Laboratory data

- Pd (293 K): thermal conductivity (measured) 70.3 W/(m K)
- W (2300 K): thermal conductivity (measured) 105 W/(m K)
- K (Im-3m, bcc, 294 K): thermal conductivity (measured) 96.2 W/(m K)
- Ga (along c, 273.2 K): thermal conductivity (measured) 16 W/(m K)